| composition | reflectance [%], lab-measured |
|---|---|
| AlAg2 (at 406 nm) | 69.2 |
| Mo (at 476.8 nm) | 58.2 |
| FeO(OH) (Cmc21, at 546 nm, lepidocrocite, γ, maximum over polarisation) | 16.8 |
| NiSbS (P213, at 580 nm, ullmannite) | 45.5 |